Experimental results

formula	density (experimental) [g/cm³]
CO2 (solid, 193 K)	1.6
MgHPO4(H2O)3 (newberyite)	2.1
Mg3N2 (cubic, 298 K)	2.7
AlB12 (whiskers)	2.6
Mn2SiS4 (orthorhombic)	3.1
GaSI	3.7
Al(OH)3 (printed as relative density)	2.4
Fe(SO4)Cl(H2O)6 (P21/c, xitieshanite, measured specific gravity)	2
ZrSiO4	4.7
CsCl	4
ZnAl2Se4 (I-4, defect chalcopyrite)	4.4
Ac (Fm-3m, fcc, 298 K)	10
Pb3As4S9 (baumhauerite, triclinic, calculated from X-ray cell)	5.4
BiBr3	5.6
Zr (commercial purity, 298 K)	6.5
Na6Si2Se7 (monoclinic)	3.2